Measured properties

By experiment, one obtains for Sc2O3 (cubic, theoretical density) a density of 3.841 g/cm³.

By experiment, one obtains for Al2SiO5 (Pnnm, andalusite, specific gravity of mineral) a density of 3.16 g/cm³.

Measurements on BaH4(PO4)2 (triclinic, 277 K) yield a density of 2.9 g/cm³.

Measurements on NaAlH4 yield a density of 1.251 g/cm³.

Measurements on Cu2SO4 yield a density of 3.605 g/cm³.

By experiment, one obtains for MgO (243 K) a density of 3.5892 g/cm³.

Measurements on Sc(NO3)3 yield a density of 2.448 g/cm³.

By experiment, one obtains for P (300 K) a density of 1.82 g/cm³.

By experiment, one obtains for Ru (293 K) a density of 12.1 g/cm³.

Measurements on Ta2O5 (β (low-temperature)) yield a density of 8.18 g/cm³.

By experiment, one obtains for TeO2 a density of 5.75 g/cm³.

Measurements on NaInSi2O6 (C2/c, pyroxene, calculated from X-ray cell) yield a density of 4.13 g/cm³.

By experiment, one obtains for CoK3(NO2)6(H2O)1.5 a density of 2.6 g/cm³.

By experiment, one obtains for Y3Ni0.5SnS7 (hexagonal, calculated from X-ray cell) a density of 4.296 g/cm³.

Measurements on TiO2 (film, ion beam-sputtered film) yield a density of 3.93 g/cm³.

By experiment, one obtains for ZnO (1273 K) a density of 5.55 g/cm³.

Measurements on Sn (gray) yield a density of 5.76 g/cm³.

Measurements on Cd0.5Th0.5AsO4 (I41/amd, zircon, directly measured density) yield a density of 6.29 g/cm³.

Measurements on CaO (relative to water at 25 C, possible slight surface hydration) yield a density of 3.329 g/cm³.

Measurements on Y3Al5O12 (Ia-3d, garnet, doped with 1.4e20 cm-3 Nd3+, 300 K) yield a density of 4.56 g/cm³.

By experiment, one obtains for CuFe2(AsO4)2(OH)2(H2O)4 (P21/c, arthurite, calculated from X-ray cell) a density of 3.376 g/cm³.

By experiment, one obtains for W (wire, given as specific gravity) a density of 19.3 g/cm³.

Measurements on Na0.48Bi0.48Ba0.04TiO3 (R3c, ceramic, rhombohedral perovskite, X-ray density) yield a density of 5.99 g/cm³.

By experiment, one obtains for YP a density of 4.32 g/cm³.